Measured properties

formula, source, standard entropy [cal/(mol K)]
KF(H2O)2 (298 K), lab-measured, 36
CsCl (298 K), lab-measured, 24
GaS (298 K), lab-measured, 13.8
PCl5 (298 K), lab-measured, 40.8
"CaF2 (fluorite, 298 K)", lab-measured, 16.4
ZrBr4 (298 K), lab-measured, 53.7
"NaAlSi2O6 (dehydrated analcite, 298 K)", lab-measured, 41.9
GaSe (298 K), lab-measured, 16.8
"Ce (γ, 298 K)", lab-measured, 17.2
"PbO (red, tetragonal, 298 K)", lab-measured, 15.85
"Ga2O3 (β, 298 K)", lab-measured, 20.31
UN (298 K), lab-measured, 15
Au (298 K), lab-measured, 11.35
"Na5P3O10 (form I, quenched, 298 K)", lab-measured, 91.25
"C (graphite, 298.15 K)", lab-measured, 1.352
Tl (298 K), lab-measured, 15.35
"Cu2O (cuprite, 298 K)", lab-measured, 22.08
KCoF3 (298.15 K), lab-measured, 39.4
MgCl2(H2O)2 (298 K), lab-measured, 43
"V2O4 (α, 298 K)", lab-measured, 24.5
PbCl2 (298 K), lab-measured, 32.5
ThN (298 K), lab-measured, 13.4
SrBr2 (298.15 K), lab-measured, 33.8
ThN (298 K), lab-measured, 13.7